[experimental] Ti (polycrystal, commercially pure grade 2, before nitriding): Vickers hardness = 152 kgf/mm²
[experimental] TiC: Vickers hardness = 2744 kgf/mm²
[experimental] PdHg (P4/mmm, potarite, 100 g load): Vickers hardness = 132 kgf/mm²
[experimental] C (Fd-3m, diamond, approximate, synthetic diamond): Vickers hardness = 10000 kgf/mm²
[experimental] V (bcc): Vickers hardness = 125 kgf/mm²
[experimental] VC (approximate): Vickers hardness = 2800 kgf/mm²
[experimental] Sm (rhombohedral, as cast): Vickers hardness = 64 kgf/mm²
[experimental] RbBr (doped with 1.27 mol% Sr2+): Vickers hardness = 18.3 kgf/mm²